In the laboratory, MnTe shows a formation enthalpy of -111 kJ/mol. According to lab measurements, CdAs2 has a formation enthalpy of -18 kJ/mol. In the laboratory, SiO2 (α-quartz, 298 K) shows a formation enthalpy of -911 kJ/mol. In the laboratory, Cu3As (298 K) shows a formation enthalpy of -12 kJ/mol. In the laboratory, Cs2NaAmCl6 (298.15 K) shows a formation enthalpy of -2320 kJ/mol. In the laboratory, Mg3Al2Si3O12 (Ia-3d, pyrope, assessed for consistency with phase equilibria, 298 K) shows a formation enthalpy of -6290 kJ/mol. According to lab measurements, Yb2O3 (cubic) has a formation enthalpy of -1820 kJ/mol. In the laboratory, H2SeO3 (298 K) shows a formation enthalpy of -525 kJ/mol. According to lab measurements, CsOH (298 K) has a formation enthalpy of -417 kJ/mol. In the laboratory, Na3PO4 (298 K) shows a formation enthalpy of -1910 kJ/mol. In the laboratory, Ni2SiO4 (orthorhombic, 298 K) shows a formation enthalpy of -1400 kJ/mol. According to lab measurements, Eu2O3 has a formation enthalpy of -1660 kJ/mol. In the laboratory, CaF2 (298.15 K) shows a formation enthalpy of -1220 kJ/mol. In the laboratory, MgH2 (mean of calorimetric and van't Hoff values) shows a formation enthalpy of -76 kJ/mol. In the laboratory, CrCl2 (298 K) shows a formation enthalpy of -395 kJ/mol. According to lab measurements, VOPO4(H2O) (298 K) has a formation enthalpy of -1950 kJ/mol. In the laboratory, Cd3As2 (tetragonal) shows a formation enthalpy of -42 kJ/mol. According to lab measurements, NaCN (cubic, 298 K) has a formation enthalpy of -90 kJ/mol. In the laboratory, Rb2WCl6 (298 K) shows a formation enthalpy of -1430 kJ/mol. In the laboratory, RbClO3 (298 K) shows a formation enthalpy of -404 kJ/mol. In the laboratory, K2NbCl6 shows a formation enthalpy of -1590 kJ/mol. In the laboratory, NiSi2 (298 K) shows a formation enthalpy of -93 kJ/mol. According to lab measurements, MnB2 (P6/mmm, hexagonal, 298.15 K) has a formation enthalpy of -94 kJ/mol. In the laboratory, (NH4)2SO4 (298 K) shows a formation enthalpy of -1180 kJ/mol.